Measured properties

- La0.6Sr0.4Co0.4Ni0.6O3 (perovskite, tracer, oxygen-nonstoichiometric O3-x, for O, 973 K): diffusion coefficient (lab-measured) 1e-08 cm²/s